{"formula": "Co(OH)2 (P-3m1, α)", "source": "lab-measured", "unit cell": "a = 3.09 Å, c = 8 Å"}
{"formula": "Cu0.26WO3 (orthorhombic)", "source": "lab-measured", "unit cell": "a = 3.88 Å, b = 3.73 Å, c = 7.74 Å"}
{"formula": "KAlSi3O8 (microcline)", "source": "lab-measured", "unit cell": "a = 8.56 Å, b = 12.96 Å, c = 7.21 Å"}
{"formula": "C2N2(CH2) (defect-wurtzite)", "source": "lab-measured", "unit cell": "c = 4.05 Å"}
{"formula": "Na2Nd(NO3)5(H2O) (P2/a setting, c unique, gamma 90.74 deg)", "source": "lab-measured", "unit cell": "a = 15.15 Å, b = 21.22 Å, c = 7.9 Å"}
{"formula": "Na4Mn14O27(H2O)9 (δ-MnO2 group, orthorhombic)", "source": "lab-measured", "unit cell": "a = 8.54 Å, b = 15.39 Å, c = 14.26 Å"}
{"formula": "KOH (monoclinic, 140 K)", "source": "lab-measured", "unit cell": "a = 3.96 Å, b = 3.94 Å, c = 5.67 Å"}
{"formula": "VN (Fm-3m, B1 (rock-salt), approximate composition)", "source": "lab-measured", "unit cell": "a = 4.13 Å"}
{"formula": "SrHfO3 (perovskite, cubic or pseudocubic perovskite cell)", "source": "lab-measured", "unit cell": "a = 4.07 Å"}
{"formula": "La0.95Sr0.05FeO3 (powder, orthorhombic perovskite)", "source": "lab-measured", "unit cell": "a = 5.56 Å, b = 7.85 Å, c = 5.55 Å"}
{"formula": "AlBiO3 (perovskite)", "source": "lab-measured", "unit cell": "a = 7.61 Å, c = 7.94 Å"}
{"formula": "CuMg2", "source": "lab-measured", "unit cell": "a = 5.29 Å, c = 18.33 Å"}
{"formula": "Y11Ni60C6 (Im-3m, cubic)", "source": "lab-measured", "unit cell": "a = 12.5 Å"}
{"formula": "Au0.260Ag0.095Cu0.645 (Fm-3m, fcc, nominal composition, quenched from 600 C)", "source": "lab-measured", "unit cell": "a = 3.79 Å"}
{"formula": "Ce3Ni13B2 (P6/mmm, 298 K)", "source": "lab-measured", "unit cell": "a = 4.95 Å, c = 10.97 Å"}
{"formula": "Nd(Co0.89Fe0.11)9Si2 (I41/amd, polycrystal, BaCd11-derived tetragonal, along c)", "source": "lab-measured", "unit cell": "c = 6.36 Å"}